Measured properties

As measured, Pd (at 188 nm) is found to have a reflectance of 16 %. As measured, Ga (Cmce, at 436 nm, orthorhombic) is found to have a reflectance of 75.6 %. As measured, SiO2 ((0001) face, at 589 nm, quartz) is found to have a reflectance of 4.58 %. NaCrS2 (R-3m, at 400 nm, caswellsilverite, R1 of anisotropic grain, polarised light) was studied experimentally, and its reflectance equals 26.7 %. Rh (film, at 10000 nm, evaporated film) was studied experimentally, and its reflectance equals 96 %. MnO (manganosite, rounded value) was studied experimentally, and its reflectance equals 14 %. As measured, Pt (at 9000 nm, mainly polished surfaces, 298 K) is found to have a reflectance of 95 %. As measured, ZnS (at 589 nm, zinc blende) is found to have a reflectance of 16 %.